Values from experiment

- GaN (P63mc, wurtzite, approximate): band gap (lab-measured) 3.4 eV
- SiC (4H, indirect): band gap (lab-measured) 3.27 eV
- GaAs (n-type, approximate): band gap (lab-measured) 1.44 eV
- GaTe (layered, 300 K): band gap (lab-measured) 1.66 eV
- ZnO (P63mc, wurtzite, direct, low temperature): band gap (lab-measured) 3.44 eV
- AgInSe2 (I-42d, chalcopyrite): band gap (lab-measured) 1.25 eV
- (NbSe4)10I3 (Peierls (CDW) gap 2Δ, below the Peierls transition, resistivity): band gap (lab-measured) 0.34 eV
- ZnS (bulk): band gap (lab-measured) 3.6 eV
- SiC (R3m, 33R, exciton energy gap, 4.2 K): band gap (lab-measured) 3.0 eV
- GaAs (4 K): band gap (lab-measured) 1.52 eV
- SnO2 (oxygen-deficient): band gap (lab-measured) 3.7 eV
- InP (film, p-type, LPE, 300 K): band gap (lab-measured) 1.35 eV
- SiC (R3m, 15R, indirect, exciton energy gap, optical absorption, 77 K): band gap (lab-measured) 2.98 eV
- Al0.48In0.52As: band gap (lab-measured) 1.45 eV
- ZnSe (P63mc, hexagonal): band gap (lab-measured) 2.79 eV
- Ag2CO3 (monoclinic): band gap (lab-measured) 2.5 eV
- BN (F-43m, cubic): band gap (lab-measured) 6.0 eV
- In0.56Al0.44P (at direct-indirect crossover composition, cathodoluminescence, 300 K): band gap (lab-measured) 2.33 eV
- CdGa2Se4 (I-4, thiogallate type (defect chalcopyrite)): band gap (lab-measured) 2.18 eV
- InP (F-43m, zincblende, low temperature): band gap (lab-measured) 1.42 eV
- SrCu2O2 (298 K): band gap (lab-measured) 3.3 eV
- Mg2Sn: band gap (lab-measured) 0.26 eV
- Y3Fe5O12: band gap (lab-measured) 3.0 eV
- ZnSnSb2 (zincblende, 298 K): band gap (lab-measured) 0.4 eV